formula	density (experimental) [g/cm³]
AgLa3GeS7 (hexagonal, calculated from X-ray cell)	4.966
U3O8 (orthorhombic)	8.39
NaAlO2	2.69
Na2SO4(H2O)10 (approximate, 298 K)	1.46
Ge0.17Se0.83 (amorphous)	4.37
Dy6Cl13 (C2/c)	4.87
Gd3Ga5O12 (garnet, X-ray density, 293 K)	7.102
ZnSeO3(H2O)2 (monoclinic)	3.5
Y2Pb(SiS4)2	3.944
CO2 (solid)	1.53
B2O3(H2O)3 (sassolite, triclinic)	1.49
CsMnF4(H2O)2 (C2, monoclinic, C2)	3.2
Ni(NH3)6Cl2 (Fm-3m)	1.468
Sb2O3 (senarmontite, 299 K)	5.583
Te0.21Se0.79 (amorphous)	4.68
CaSiO3 (pseudowollastonite, 298 K)	2.899
PbFe3H(AsO4)2(OH)6 (R-3m, segnitite, from X-ray cell)	4.77
NiFe2O4 (trevorite)	5.37
MgAl2O4 (Fd-3m, spinel)	3.65
Ac (at STP)	10.06
CaWO4 (I41/a)	6.06
NaFe3Al6(BO3)3Si6O18(OH)4 (schorl)	3.13
Mn0.54Ti0.41O (Fm-3m, NaCl type, X-ray, vacancies not counted)	4.96
C (polycrystal, graphite, HOPG)	2.25
ZnS (sphalerite)	4.1
MnBr2	4.4
Ag0.855Cd0.145 (nominal 85Ag-15Cd by weight)	10.17
SrSe (cubic)	4.54
Cu2HgSnSe4 (tetragonal, experimental density)	6.47
Zn (P63/mmc, hcp, solid at melting point, 692.65 K)	6.83
XeF6 (Fm-3c, IV (cubic))	3.73
RhP3	5.16